Table 1. Band gap of some solids
Material	$E_g$ (eV)
CdMoTeO₆	3.59
Mo₃Pt	0
LaMo₆Se₈	0
Mo₃P	0